Reported measurements

According to lab measurements, Pt0.798Ir0.202 (annealed, composition converted from wt%, 273.15 K) has a density of 21610 kg/m³.

According to lab measurements, Mn3Ga (tetragonal, from X-ray cell, 300 K) has a density of 7184 kg/m³.

According to lab measurements, FeS (hexagonal, 298 K) has a density of 4740 kg/m³.

According to lab measurements, Ru (293 K) has a density of 12370 kg/m³.

In the laboratory, Th (293 K) shows a density of 11520 kg/m³.

In the laboratory, Si (293 K) shows a density of 2329 kg/m³.

In the laboratory, Ne (solid) shows a density of 1444 kg/m³.

According to lab measurements, BaCl2 has a density of 3917 kg/m³.

According to lab measurements, CuF2(H2O)2 (298 K) has a density of 2930 kg/m³.

According to lab measurements, TlI (288 K) has a density of 7098 kg/m³.

In the laboratory, Zr0.85Ca0.15O1.85 (Fm-3m, cubic fluorite) shows a density of 5485 kg/m³.

In the laboratory, Au0.8856Cu0.1144 (293 K) shows a density of 18360 kg/m³.

In the laboratory, H2O (ice, 272 K) shows a density of 918 kg/m³.

According to lab measurements, Na2CO3 (293 K) has a density of 2532 kg/m³.

According to lab measurements, La2Zr2O7 (Fd-3m) has a density of 5940 kg/m³.

According to lab measurements, Ni (1000 K) has a density of 8610 kg/m³.

According to lab measurements, C (amorphous, film, a-C, dc magnetron sputtered at 10 W) has a density of 2110 kg/m³.

In the laboratory, SiO2 (amorphous, fused quartz) shows a density of 2196 kg/m³.

According to lab measurements, TiO2 (anatase) has a density of 3830 kg/m³.

In the laboratory, Pm (298 K) shows a density of 7220 kg/m³.

In the laboratory, Ca2Al2O5(H2O)8 (AFm) shows a density of 1950 kg/m³.

According to lab measurements, Bi12TiO20 (I23) has a density of 9074 kg/m³.

In the laboratory, CuO (C2/c, tenorite) shows a density of 6450 kg/m³.

In the laboratory, Fe3O4 (magnetite) shows a density of 5140 kg/m³.